Laboratory data

Cr (polycrystal, 173 to 273 K) | measured | linear thermal expansion coefficient 5.1 10⁻⁶/K
AsSe (amorphous) | measured | linear thermal expansion coefficient 28 10⁻⁶/K
BaGdCoCuO6 (double perovskite, oxygen-deficient (O6-delta), high-temperature range, may include chemical expansion, 873 to 1173 K) | measured | linear thermal expansion coefficient 13 10⁻⁶/K
HfO2 (monoclinic, along a, 301 to 767 K) | measured | linear thermal expansion coefficient 6.2 10⁻⁶/K
Cr (300 K) | measured | linear thermal expansion coefficient 4.5 10⁻⁶/K
SiO2 (amorphous, mean, from total elongation 0-100 °C, 273 to 373 K) | measured | linear thermal expansion coefficient 0.5 10⁻⁶/K
Mg2Sn (300 K) | measured | linear thermal expansion coefficient 16 10⁻⁶/K
BaZr0.75Y0.25O3 (perovskite, oxygen-deficient (O3-delta), dry Ar, 303 to 1273 K) | measured | linear thermal expansion coefficient 10 10⁻⁶/K